{"formula": "SrFe12O19 (M-type hexagonal ferrite)", "source": "experimental", "magnetic order": "ferrimagnetic"}
{"formula": "CaFe2As2 (Fe sublattice, spin-density wave)", "source": "experimental", "magnetic order": "antiferromagnetic"}
{"formula": "RbCuAl(PO4)2", "source": "experimental", "magnetic order": "antiferromagnetic"}
{"formula": "La0.5Sr0.5MnO3 (perovskite)", "source": "experimental", "magnetic order": "ferromagnetic"}